Reported measurements

Experiment gives TiO2 (298 K) a heat capacity of 14.3 cal/(mol K).
Experiment gives MgC2 (298.15 K) a heat capacity of 13.44 cal/(mol K).
Experiment gives NaAlSiO4 (nepheline, 298 K) a heat capacity of 28.38 cal/(mol K).
Experiments find that NdS (298 K) has a heat capacity of 11.636 cal/(mol K).
Experiments find that Cs2Cr2O7 (298 K) has a heat capacity of 55.34 cal/(mol K).
Experiments find that Sb (298 K) has a heat capacity of 5.8 cal/(mol K).
Experiment gives LiBr (298 K) a heat capacity of 11.69 cal/(mol K).
Experiments find that SmS (293 K) has a heat capacity of 13.633 cal/(mol K).